Measured properties

compound, source, bond length [Å]
"K2S (antifluorite, for K-S)", experimental, 3.2
"BaHCr2PO10(H2O) (Cr(2), non-bridging O, for Cr-O)", experimental, 1.616
"V2O3 (C2/c, monoclinic, shortest V-V distance, for V-V, 148 K)", experimental, 2.745
"Mn (γ, fcc, for Mn-Mn, 1368 K)", experimental, 2.7311
"KI (Fm-3m, rocksalt, for K-I, 293 K)", experimental, 3.533
RuTe2 (for Ru-Te), experimental, 2.64
"NaAlSi3O8 (low albite, mean, 7-coordinated Na site, for Na-O)", experimental, 2.634
"Sb (R-3m, metallic, trigonal, for Sb-Sb)", experimental, 2.89
"(NH4)2CrO4 (Cr(VI), tetrahedral, for Cr-O)", experimental, 1.66
"CoPu3 (Cmcm, Re3B type, for Co-Pu)", experimental, 2.69
"HI3O8 (average, in HIO3 unit, for I-O)", experimental, 1.8
"Ra (Im-3m, W type (bcc), for Ra-Ra)", experimental, 4.46
"LiSi (I41/a, for Li-Si)", experimental, 2.609
"B (R-3m, β-rhombohedral, short B(13)-B(15) distance, B(13) site partially occupied, for B-B)", experimental, 1.684
"Cu (foil, for Cu-Cu)", experimental, 2.55
"Mo6Se8 (rhombohedral, intracluster d2, shorter Mo-Mo bond in Mo6 octahedron, for Mo-Mo)", experimental, 2.684